Reported measurements

- HoRhSi (Pnma, TiNiSi type, mean over distorted tetrahedron, for Rh-Si): bond length (lab-measured) 2.479 Å
- Be3Al2Si6O18 (P6/mcc, beryl, octahedral metal site, for Al-O): bond length (lab-measured) 1.904 Å
- GeSe2 (monoclinic, for Ge-Se): bond length (lab-measured) 2.356 Å
- CuHg2Ti (F-43m, ordered NaTl-type variant, for Cu-Ti): bond length (lab-measured) 2.67 Å
- Gd2Fe17 (R-3m, powder, Th2Zn17 type, annealed at 1050 C, for Fe-Fe): bond length (lab-measured) 2.39 Å
- NdP (Fm-3m, NaCl type (B1), for Nd-P): bond length (lab-measured) 2.913 Å
- ZnCl2(HCl)0.5(H2O) (Fdd2, shortest of four Zn-Cl distances, Zn-Cl(2), for Zn-Cl): bond length (lab-measured) 2.21 Å
- AuI (bridging iodide, for Au-I): bond length (lab-measured) 2.62 Å
- BaIrO3 (C2/m, 9R, Ir1-Ir2 in face-sharing octahedra, refined composition BaIrO2.94, for Ir-Ir): bond length (lab-measured) 2.618 Å
- K2Se3 (Cmc21, for Se-Se): bond length (lab-measured) 2.383 Å
- LaN2 (made by shock-driven decomposition of LaNO3, for N-N): bond length (lab-measured) 1.31 Å
- Mg2SiO4 (forsterite (α, olivine), shortest at M2 site, for Mg-O): bond length (lab-measured) 2.045 Å
- MoP2 (MoP2 type (oC12), shortest Mo-P distance, for Mo-P): bond length (lab-measured) 2.45 Å
- SnO (black tetragonal, for Sn-O): bond length (lab-measured) 2.21 Å
- TiO2 (P42/mnm, rutile, mean over the octahedron, for Ti-O): bond length (lab-measured) 1.96 Å
- YBa2Cu3O6 (P4/mmm, ceramic, tetragonal, Y-O(2), for Y-O, 298 K): bond length (lab-measured) 2.395 Å